Experimental results

composition, source, unit cell
"PrSF (P4/nmm, powder, PbFCl type)", experimental, a = 3.94 Å
"Cr3Ru (Pm-3n, A15)", experimental, a = 4.68 Å
"La0.5Ca0.4MnO3 (ceramic, orthorhombic perovskite, 298 K)", experimental, "a = 5.44 Å, b = 7.71 Å, c = 5.43 Å"
"URhAl (P-62m, Fe2P type, along c)", experimental, c = 4.02 Å
K2Zn(H2O)6(SeO4)2, experimental, "a = 9.21 Å, b = 12.39 Å, c = 6.28 Å"
SrAl3(PO4)(PO3OH)(OH)6 (goyazite), experimental, a = 7.01 Å
GeSb4Te7 (90 K), experimental, "a = 4.24 Å, c = 23.76 Å"
"Yb (P63/mmc, hcp, 541 K)", experimental, "a = 3.91 Å, c = 6.4 Å"